According to lab measurements, (MgCO3)4Mg(OH)2(H2O)4 (hydromagnesite, calculated from X-ray cell) has a density of 2.254 g/cm³. In the laboratory, SrGeO3 (P-1, triclinic) shows a density of 4.47 g/cm³. According to lab measurements, SiO2 (β-tridymite, calculated from X-ray cell) has a density of 2.197 g/cm³. In the laboratory, MgSiO3 (clinoenstatite) shows a density of 3.2 g/cm³. According to lab measurements, NH4Co(NH3)2(NO2)4 (orthorhombic) has a density of 1.972 g/cm³. In the laboratory, Pr2(SO4)3 (sample not very pure, 296 K) shows a density of 3.797 g/cm³. In the laboratory, Sm (P63/mmc, β, close-packed hexagonal, 723 K) shows a density of 7.352 g/cm³. According to lab measurements, LaF3 (hexagonal) has a density of 5.936 g/cm³. In the laboratory, Pb3Mn3TeP2O14 (trigonal) shows a density of 6.029 g/cm³. In the laboratory, Al(OH)3 (P21/c, gibbsite, specific gravity) shows a density of 2.4 g/cm³. In the laboratory, Er6CoSi2S14 (calculated from X-ray cell) shows a density of 5.6369 g/cm³. In the laboratory, SrSe (cubic) shows a density of 4.54 g/cm³.